NaNbO3 (on cooling, from antiferroelectric phase, strong thermal hysteresis) | lab-measured | ferroelectric Curie temperature -200 °C
K0.5Na0.5NbO3 (ceramic, 1 mol% Eu added, transition to cubic) | lab-measured | ferroelectric Curie temperature 355 °C
K0.5Bi0.5TiO3 (ceramic, tetragonal perovskite, relaxor, permittivity maximum at 1 MHz, undoped) | lab-measured | ferroelectric Curie temperature 384 °C
BaBi5Ti4FeO18 (layer-structure oxide, approximate; ferroelectricity marked uncertain) | lab-measured | ferroelectric Curie temperature 570 °C
Bi0.75Ba0.25Fe0.75Ti0.25O3 | lab-measured | ferroelectric Curie temperature 574 °C
Pb0.988(Ti0.48Zr0.52)0.976Nb0.024O3 (ceramic, tetragonal perovskite) | lab-measured | ferroelectric Curie temperature 365 °C
K0.5Bi4.5Ti4O15 (ceramic, Aurivillius, 95% dense) | lab-measured | ferroelectric Curie temperature 555 °C
Bi0.5Na0.5TiO3 (ceramic, perovskite, approximate) | lab-measured | ferroelectric Curie temperature 290 °C
SbSI (first-order transition, approximate) | lab-measured | ferroelectric Curie temperature 22 °C
Sr0.46Ba0.54Nb2O6 | lab-measured | ferroelectric Curie temperature 132 °C
((K0.5Na0.5)0.95Li0.05Nb0.93Sb0.07O3)0.96(BaZrO3)0.04 (ceramic, perovskite, R-T coexistence) | lab-measured | ferroelectric Curie temperature 197 °C
BaTiO3 (ceramic) | lab-measured | ferroelectric Curie temperature 116 °C
NaVO3 | lab-measured | ferroelectric Curie temperature 380 °C
Bi3TiNbO9 (Aurivillius) | lab-measured | ferroelectric Curie temperature 904 °C
Pb2Bi4Ti5O18 | lab-measured | ferroelectric Curie temperature 262 °C
BiFeO3 | lab-measured | ferroelectric Curie temperature 836 °C
K0.472625Na0.472625Li0.04975Ba0.005Nb0.94525Sb0.04975Ti0.005O3 (ceramic) | lab-measured | ferroelectric Curie temperature 344 °C
KTa0.62Nb0.38O3 | lab-measured | ferroelectric Curie temperature 18 °C
BaTiO3 (annealed at 1300 C, normal tetragonal crystals) | lab-measured | ferroelectric Curie temperature 122 °C
Pb2FeNbO6 (perovskite) | lab-measured | ferroelectric Curie temperature 112 °C
Rb2ZnBr4 (incommensurate to commensurate ferroelectric transition) | lab-measured | ferroelectric Curie temperature -86 °C
Sr9MgNb14O45 | lab-measured | ferroelectric Curie temperature 10 °C
Pb3Fe2WO9 (perovskite) | lab-measured | ferroelectric Curie temperature -95 °C
LiNbO3 (R3c, stoichiometric) | lab-measured | ferroelectric Curie temperature 1190 °C
Pb(Ni0.3333Nb0.6667)O3 (relaxor, temperature of dielectric maximum) | lab-measured | ferroelectric Curie temperature -120 °C
Pb0.5TaO3 (close to tetragonal tungsten bronze) | lab-measured | ferroelectric Curie temperature 260 °C
Bi4Ti3O12 (layer-structure oxide) | lab-measured | ferroelectric Curie temperature 675 °C
K0.5Na0.5NbO3 (ceramic, hot pressed) | lab-measured | ferroelectric Curie temperature 420 °C
Sr0.75Ba0.25Nb2O6 (diffuse transition, approximate) | lab-measured | ferroelectric Curie temperature 60 °C
BaTiO3 (cubic to tetragonal P4mm transition) | lab-measured | ferroelectric Curie temperature 120 °C
KTa0.65Nb0.35O3 | lab-measured | ferroelectric Curie temperature 0 °C
Ba0.9Sr0.1TiO3 | lab-measured | ferroelectric Curie temperature 95 °C